formula	Schottky barrier for electrons (measured) [eV]
SiO2 (amorphous, film, oxide grown on silicon, with Al)	3.2